The bandgap of SrPt4Ge12 is 0 eV, as it is metallic. SrEr2S4 possesses a bandgap of 3.54 eV. Na2SrSiS4 possesses a bandgap of around 3.87 eV. With a bandgap of 1.0 eV, SrB6 is a semiconductor. For SrSnO3, the bandgap is around 4.16 eV. The bandgap of Li2SrGeS4 is around 3.75 eV.